Reported measurements

Fe0.5Mn0.5U6 was studied experimentally, and its superconducting temperature equals 2.8 K.